Measured properties

Experiment gives AlN an elastic constant C12 of 149 GPa.
Experiment gives Y (hexagonal, 293 K) an elastic constant C12 of 28.5 GPa.
Experiments find that CdS has an elastic constant C12 of 58.1 GPa.
Experiment gives Cu0.959Zn0.041 (300 K) an elastic constant C12 of 117.6 GPa.
Experiment gives ZrSiO4 (zircon, nonmetamict, 298 K) an elastic constant C12 of 69.7 GPa.
Experiments find that Ta (773 K) has an elastic constant C12 of 151.62 GPa.
Experiments find that Ag (silver, 298 K) has an elastic constant C12 of 92 GPa.
Experiment gives Ge (diamond structure, 298 K) an elastic constant C12 of 44 GPa.
Experiments find that ZnSe (298 K) has an elastic constant C12 of 48.8 GPa.
Experiment gives Fe (low reliability, 300 K) an elastic constant C12 of 135.44 GPa.
Experiment gives SrTiO3 (Pm-3m, cubic perovskite, 298 K) an elastic constant C12 of 103 GPa.
Experiments find that KCl (sylvite, 298 K) has an elastic constant C12 of 7.05 GPa.
Experiments find that Ga (orthorhombic) has an elastic constant C12 of 37 GPa.
Experiments find that CdTe (F-43m, zincblende, 298 K) has an elastic constant C12 of 36.81 GPa.
Experiments find that K0.47Na0.53NbO3 (constant field, poled along pseudocubic [001]) has an elastic constant C12 of 183 GPa.
Experiment gives AgI (P63mc, wurtzite, 298 K) an elastic constant C12 of 21.3 GPa.
Experiments find that GaSb (F-43m, zincblende, 300 K) has an elastic constant C12 of 40.2 GPa.
Experiments find that ZnO (P63mc, zincite, 298 K) has an elastic constant C12 of 120 GPa.
Experiments find that LaB6 (200 K) has an elastic constant C12 of 18 GPa.
Experiments find that Ta (Im-3m, bcc) has an elastic constant C12 of 158 GPa.
Experiment gives Se (amorphous, 298 K) an elastic constant C12 of 6.98 GPa.
Experiments find that SrO (cubic, 300 K) has an elastic constant C12 of 43.5 GPa.
Experiment gives Si (fitted to measured unstressed surface wave velocities) an elastic constant C12 of 63.5 GPa.
Experiment gives InSb (298 K) an elastic constant C12 of 37.35 GPa.